Experimental results

formula, source, Schottky barrier for electrons [eV]
"Si (n-type, with MoSi2)", measured, 0.64
"Si ((111) face, n-type, not corrected for image-force lowering, with IrSi)", measured, 0.88
"SiC (6H, n-type, nanoscale contact to Pt-Ir alloy tip of unstated composition, contact area assumed)", measured, 1.3
"GaAs ((100) face, Al deposited in situ on MBE-grown surface, with Al)", measured, 0.79
"Si ((111) face, propynyl-terminated n-Si, with Hg)", measured, 0.87
"Si (n+ Si contact, with Ti)", measured, 0.5
"Al2O3 (film, interface of oxide with deposited Al counterelectrode, with Al)", measured, 1.92
"Si (n-type; contact is a silicide of the listed metal, with Ta)", measured, 0.59